Values from experiment

Researchers measured Dy2O3 (ceramic, extrapolated to zero porosity, 298 K) and found that its Young's modulus is 168 GPa. Researchers measured Cd (P63/mmc, hcp, average modulus) and found that its Young's modulus is 55 GPa. When LiH (polycrystal, 7Li isotope, 298 K) is measured, the Young's modulus is 77.6 GPa. Researchers measured Ta (polycrystal, recrystallised sheet, 294 K) and found that its Young's modulus is 185 GPa.